When Sm4Ge3O9(OH)6 (orthorhombic) is measured, the unit cell is a = 15.195 Å, b = 10.909 Å, c = 7.161 Å.
When ZnIn2S4 (polytype XIV) is measured, the unit cell is a = 3.85 Å, c = 172.76 Å.
Researchers measured Pb11Sb13S32 (disulfodadsonite) and found that its unit cell is a = 4.123 Å.
When Bi2WO6 (orthorhombic Aurivillius) is measured, the unit cell is a = 5.437 Å, b = 16.43 Å, c = 5.458 Å.
When Mn2SnS4 (orthorhombic) is measured, the unit cell is c = 3.667 Å.
Researchers measured MnCu2Al (Fm-3m, Fe3Si type (L2_1)) and found that its unit cell is a = 5.91 Å.
Researchers measured EuBa2Cu3O7 (orthorhombic 1-2-3) and found that its unit cell is a = 3.845 Å, b = 3.901 Å, c = 11.704 Å.
When SmCo4B (P6/mmm, CeCo4B type, 298 K) is measured, the unit cell is c = 6.861 Å.
When PbTiO3 (tetragonal) is measured, the unit cell is a = 3.904 Å, c = 4.151 Å.
Researchers measured VOCl and found that its unit cell is a = 3.78 Å, b = 3.3 Å, c = 7.91 Å.
When Cu2ZnGeS4 (reported as stannite, Cu/Zn disorder likely) is measured, the unit cell is c = 10.509 Å.
Researchers measured Pd25Ga4.5As4.5 (hexagonal) and found that its unit cell is a = 7.368 Å, c = 10.603 Å.